formula, source, activation energy of ionic conduction [kcal/mol]
"Zr0.9Yb0.2O2.1 (ceramic, for O, 923 to 1093 K)", measured, 23
"Hf0.85Ca0.15O1.85 (ceramic, 15 mol% CaO, for O, 773 to 1273 K)", measured, 32
"NH4Cl (solid, for H, 312 to 439 K)", measured, 27
"AgAl11O17 (P63/mmc, beta alumina, from fit of conductivity times T, for Ag, 298 to 1073 K)", measured, 4